Reported measurements

Ca2Si was studied experimentally, and its density equals 2.12 g/cm³.
As measured, Sr(NO3)2(H2O)4 is found to have a density of 2.2 g/cm³.
As measured, CsGa(PO3)4 (cubic) is found to have a density of 3.43 g/cm³.
Na2ZrSiO5 (temperature printed as 240°) was studied experimentally, and its density equals 3.605 g/cm³.
As measured, Na7Al(CO3)2(HCO3)2F4 (barentsite, from X-ray cell) is found to have a density of 2.55 g/cm³.
Si (approximate) was studied experimentally, and its density equals 2.33 g/cm³.
As measured, Pu (δ′ (body-centred tetragonal), phase stable at 452-480 C) is found to have a density of 16 g/cm³.
As measured, CaCO3(H2O) (P3112, monohydrocalcite, calculated from X-ray cell) is found to have a density of 2.376 g/cm³.
As measured, AlPO4(H2O)2 (P21/c, metavariscite) is found to have a density of 2.535 g/cm³.
As measured, CuCl (F-43m, nantokite, 298 K) is found to have a density of 4.138 g/cm³.
InP was studied experimentally, and its density equals 4.83 g/cm³.
Cs3Bi (Fd-3m, cubic, calculated (X-ray) density) was studied experimentally, and its density equals 5.01 g/cm³.
Be2B was studied experimentally, and its density equals 1.91 g/cm³.
As measured, Ni (specific gravity, commercial purity) is found to have a density of 8.89 g/cm³.
As measured, CaAl2Si2O8 (anorthite, specific gravity) is found to have a density of 2.8 g/cm³.
As measured, I2 (printed as specific gravity, 293 K) is found to have a density of 4.9 g/cm³.